composition	thermal conductivity (lab-measured) [W/(m K)]
Fe (Im-3m, 200 K)	94
Li (293 K)	77.4
Se (gray, along c, 300 K)	4.52
SiC (ceramic, 97% dense, 1273 K)	35
Co (973 K)	53
P (amorphous, white, 200 K)	0.31
GeTe	4.4
AgBr (cubic, 300 K)	0.93
TiC0.99 (ceramic, 2.9% porosity, 300 K)	31.8
BN (pyrolytic, parallel to layers, 95.6% dense, in the basal plane, 100 K)	500
CuCl2 (polycrystal, monoclinic, 298 K)	5.4
MgO (periclase, 80 K)	450
AlN (ceramic, sintered with 6% Y2O3-CaF2-Li2O additive, 99.4% dense)	170
Bi (in the basal plane, 400 K)	8.2
U (298 K)	27.93
CaCO3 (R-3c, calcite)	3.6
SiC (1373 K)	18.4
TiO2 (P42/mnm, rutile)	5.1
ThO2 (ceramic, 373 K)	10.47
AlN (ceramic, substrate ceramic, density 3.3 g/cm3)	170
Te (in the basal plane, 298 K)	2.08
Ge2Sb2Te5 (film, crystalline phase)	0.5
ThO2 (density 9110 kg/m3, 1500 K)	2.73
SiO2 (amorphous, quartz glass)	1.4